In the laboratory, La1.85Sr0.15CuO4 (I4/mmm, K2NiF4 type, 298 K) shows a unit cell of a = 3.79 Å, c = 13.22 Å.
According to lab measurements, Rb2Hg7 (hexagonal) has a unit cell of a = 6.84 Å, c = 6.58 Å.
According to lab measurements, Pt3Zr (hP16) has a unit cell of a = 5.64 Å.
According to lab measurements, Rb2KPrF7 (cubic, (NH4)3ZrF7 type) has a unit cell of a = 9.39 Å.
In the laboratory, Mo (Im-3m, bcc) shows a unit cell of a = 3.15 Å.
According to lab measurements, TiC (cubic) has a unit cell of a = 4.33 Å.
According to lab measurements, MnHg (Pm-3m, powder, B2, 52.4 at.% Mn by analysis, 297 K) has a unit cell of a = 3.32 Å.
In the laboratory, CaCO3(H2O) shows a unit cell of a = 6.15 Å, c = 7.61 Å.
According to lab measurements, LiCu0.5Mn1.5O4 (spinel, superstructure on octahedral sites) has a unit cell of a = 8.23 Å.
In the laboratory, K2NbF7 (monoclinic) shows a unit cell of a = 5.85 Å, b = 12.67 Å.
According to lab measurements, SiO2 (α-tridymite, triclinic (pseudo-orthorhombic)) has a unit cell of a = 9.93 Å, b = 17.22 Å, c = 81.86 Å.
In the laboratory, PdH0.6 (fcc, beta hydride) shows a unit cell of a = 4.02 Å.
In the laboratory, BiAsO4 (I41/a, tetrarooseveltite, scheelite type) shows a unit cell of a = 5.08 Å, c = 11.69 Å.
In the laboratory, KAlSiO4 (P6322, kaliophilite) shows a unit cell of a = 26.9 Å.
According to lab measurements, CsBSi2O6 (I41/acd, kirchhoffite) has a unit cell of a = 13.02 Å, c = 12.9 Å.
According to lab measurements, AuCu (tP4, table remark: 773 K) has a unit cell of a = 3.97 Å, c = 3.67 Å.